{"formula": "AlSb (near band gap, long-wavelength side, 300 K)", "source": "measured", "refractive index": 3.4}